Experimental results

Researchers measured ZnS (film, SILAR film, annealed at 400 C, 6.3 nm crystallites) and found that its optical gap is 3.47 eV.